Measured properties

As measured, YbCr0.97Fe0.03O3 is found to have a Néel temperature of 118 K.